| composition | hyperfine field [kOe], experimental |
|---|---|
| MnB (first of two lines, for Mn, 300 K) | 206 |
| Gd2Cl3 (for Gd, 4.2 K) | 258 |
| Fe0.3Be0.7 (P63/mmc, MgZn2 type, Fe site with 3 Fe neighbours, for Fe) | 137 |
| FeF3 (for Fe, 4.2 K) | 618.1 |